Measured properties

When YBa2Cu3O7 is measured, the Poisson's ratio is 0.26.

Researchers measured ZnS (polycrystal, vapor deposited, 298 K) and found that its Poisson's ratio is 0.29.

When Pb (approximate value, 293 K) is measured, the Poisson's ratio is 0.44.

Researchers measured Al2O3 (ceramic, 99.9% pure) and found that its Poisson's ratio is 0.27.